Measured properties

In the laboratory, Nb shows a work function of 4.5 eV.
In the laboratory, W ((210) face, 78 K) shows a work function of 4.4 eV.